Laboratory data

NiCl2(H2O)4 (298 K) was studied experimentally, and its standard entropy equals 243 J/(mol K). CaAl2Si2O8 (triclinic, 298.15 K) was studied experimentally, and its standard entropy equals 199 J/(mol K). As measured, Fe3C (orthorhombic) is found to have a standard entropy of 108 J/(mol K). CoSO4 (orthorhombic, 298 K) was studied experimentally, and its standard entropy equals 113 J/(mol K). As measured, Ni3Sn (β', 298 K) is found to have a standard entropy of 131 J/(mol K). As measured, PbClF (tetragonal) is found to have a standard entropy of 115 J/(mol K). As measured, Be3N2 (298 K) is found to have a standard entropy of 34 J/(mol K). As measured, CaSO4 (anhydrite, 298 K) is found to have a standard entropy of 107 J/(mol K). MgO (cubic, 298 K) was studied experimentally, and its standard entropy equals 27 J/(mol K). KBr (298 K) was studied experimentally, and its standard entropy equals 97 J/(mol K). CaC2 (298 K) was studied experimentally, and its standard entropy equals 71 J/(mol K). UOCl2 (orthorhombic, 298 K) was studied experimentally, and its standard entropy equals 138 J/(mol K). Al2S3 (298 K) was studied experimentally, and its standard entropy equals 117 J/(mol K). KO2 (298 K) was studied experimentally, and its standard entropy equals 122 J/(mol K). As measured, WSi2 is found to have a standard entropy of 63 J/(mol K). Rb (Im-3m, bcc, uncertain, 298 K) was studied experimentally, and its standard entropy equals 76 J/(mol K).